Measured properties

GdCl3 (P63/m) by measurement -> melting point 609 °C
Na2CaV2O7 (incongruent, to melt and NaCaVO4) by measurement -> melting point 700 °C
YAlO3 (orthorhombic perovskite) by measurement -> melting point 1925 °C
BaBAsO5 (incongruent) by measurement -> melting point 1070 °C
SeO2 (sublimes at 317 C at 1 atm) by measurement -> melting point 340 °C
S (rhombic α) by measurement -> melting point 112.8 °C
Nb2Al (incongruent) by measurement -> melting point 1870 °C
WCl2O2 by measurement -> melting point 265 °C
BeF2 by measurement -> melting point 552 °C
CoBr2 (hexagonal) by measurement -> melting point 678 °C
CsH(NO3)2 by measurement -> melting point 100 °C
VCl4 (SnBr4 type) by measurement -> melting point -28 °C
Pt0.8511Ni0.1489 by measurement -> melting point 1740 °C
Cd2SiO4 by measurement -> melting point 1252 °C
RhSb2 (incongruent) by measurement -> melting point 1100 °C
Pb by measurement -> melting point 332 °C